Experimental results

When TiC (fcc, 298 K) is measured, the unit cell is a = 4.318 Å.

Researchers measured MgCl2(Mg(OH)2)3 (hexagonal indexing) and found that its unit cell is a = 3.2 Å, c = 16.65 Å.

Researchers measured TlNO3 (Pm-3m, B2, high-temperature modification) and found that its unit cell is a = 4.31 Å.

Researchers measured Rb2AmF6 (orthorhombic) and found that its unit cell is a = 6.962 Å, b = 12.001 Å, c = 7.579 Å.

When Mo4P3 (Mo4P3 type, oP56) is measured, the unit cell is a = 12.43 Å, b = 3.158 Å, c = 20.44 Å.

Researchers measured Na0.79WO3 (powder, Na content inferred from lattice constant calibration curve) and found that its unit cell is a = 3.849 Å.

Researchers measured ZnSeO3 (orthorhombic, form synthesised under high pressure) and found that its unit cell is a = 5.923 Å, b = 7.665 Å, c = 5.04 Å.

When Nd0.6Sr0.4Co0.7Mn0.3O3 (powder, orthorhombic GdFeO3-type perovskite, oxygen content 3-delta) is measured, the unit cell is a = 5.369 Å, b = 5.417 Å, c = 7.596 Å.

When ScN (Fm-3m, NaCl type) is measured, the unit cell is a = 4.505 Å.

Researchers measured AsI3 (R-3) and found that its unit cell is a = 7.193 Å, c = 21.372 Å.

When K2CrO4 (orthorhombic) is measured, the unit cell is a = 10.421 Å, b = 7.625 Å, c = 5.932 Å.

When Pd2Si (C22) is measured, the unit cell is a = 6.48 Å, c = 3.42 Å.

When PuH2.26 (cubic, 300 K) is measured, the unit cell is a = 5.356 Å.

When MgO (rock-salt) is measured, the unit cell is a = 4.211 Å.

Researchers measured NaCaNb2O6F (Fd-3m, pyrochlore) and found that its unit cell is a = 10.431 Å.

Researchers measured HfB2 (P6/mmm, AlB2 type) and found that its unit cell is a = 3.139 Å, c = 3.473 Å.

When I (A11) is measured, the unit cell is a = 7.268 Å, b = 4.797 Å, c = 9.797 Å.

Researchers measured C (film, graphene, epitaxial on Si-face SiC) and found that its unit cell is a = 2.45 Å.

Researchers measured Sr(Sr0.5U0.5)O3 (orthorhombic perovskite) and found that its unit cell is a = 6.22 Å, b = 8.65 Å, c = 6.01 Å.

When SrFe12O19 (P63/mmc, magnetoplumbite) is measured, the unit cell is a = 5.876 Å.

When W6Co7 (R-3m, D8_5) is measured, the unit cell is a = 4.74 Å, c = 25.542 Å.

When Zn2SiO4 (willemite) is measured, the unit cell is a = 13.96 Å, c = 9.34 Å.

Researchers measured CeHo3S6 (monoclinic) and found that its unit cell is a = 10.98 Å, b = 11.27 Å, c = 3.98 Å.

Researchers measured DySF (P4/nmm, powder, PbFCl type) and found that its unit cell is a = 3.78 Å, c = 6.82 Å.